## UO2 (ceramic, after 680 C anneal with Cs, no reaction, 298 K)
Experimental results
unit cell: a = 5.47 Å